Take the band gap of lutetium triiodide (LuI₃) to be 4.2 eV. LuCo₂ is a metal, with no band gap.